Laboratory data

formula	refractive index (experimental)
Ge (at 400 nm, 298 K)	4.141
Ni(NO3)2(H2O)6 (middle principal value)	1.55
Si (film, at 3000 nm, amorphous if substrate below 300 C)	3.4
BaTiO3 (at 532.1 nm, point group 4mm, in the basal plane)	2.476
SmCl3(H2O)6 (at 589 nm, middle principal value)	1.569
CaCO3 (R-3c, at 1000 nm, calcite, along c)	1.48
Al(OH)Si2O5(H2O)2 (at 589 nm, greatest principal value)	1.565
SiO2 (amorphous, at 1060 nm, fused silica)	1.449